compound	elastic constant C33 (experimental) [GPa]
C (graphite, pyrolytic graphite)	39
SiC (4H, 298 K)	547